compound, source, elastic constant C44 [GPa]
"CaMoO4 (tetragonal, 293 K)", measured, 36.9
"PbMg0.2233Nb0.4467Ti0.33O3 (poled, small signal, laboratory grade)", measured, 69
GaSb (302 K), measured, 44.8
NaClO3 (299 K), measured, 11.73
"Be (adiabatic, 298 K)", measured, 162.5
Zn, measured, 37.8
CdS, measured, 14.9
"GaAs (cubic, 298 K)", measured, 59.6
Pd (298 K), measured, 71.6
FeO (wüstite), measured, 46
"AgGaS2 (tetragonal, 298 K)", measured, 24.1
"PbMg0.2233Nb0.4467Ti0.33O3 (domain-engineered multidomain, (001) cut, macroscopic 4mm, 298 K)", measured, 69
Ag0.9378Pd0.0622 (298 K), measured, 48.1
NH4H2AsO4, measured, 6.85
"FeS2 (Pa-3, pyrite, 473 K)", measured, 102.6
PbMoO4 (tetragonal 4/m), measured, 26.7
"CaF2 (Fm-3m, fluorite)", measured, 33.4
Cs (78 K), measured, 1.48
"PbS (cubic, 298 K)", measured, 17.1
"KF (cubic, 295 K)", measured, 12.32
CaWO4 (293 K), measured, 34
"NaF (Fm-3m, NaCl type, adiabatic, 300 K)", measured, 28.22
"GaAs (F-43m, zincblende, 77 K)", measured, 59.9
NaCl (270 K), measured, 12.78
"PbZrO3 (cubic perovskite, paraelectric phase, close to the antiferroelectric transition temperature)", measured, 62.6
"FeSiO3 (ferrosilite (orthorhombic pyroxene), 298 K)", measured, 59
"MgO (cubic, 298 K)", measured, 155.8
TiC (298 K), measured, 180.9
"KCl (Fm-3m, NaCl structure, adiabatic, 973 K)", measured, 5.17
"ZnO (zincite, constant electric field, 298 K)", measured, 44.8
KH2PO4 (293 K), measured, 12.7
"Ba (Im-3m, bcc)", measured, 10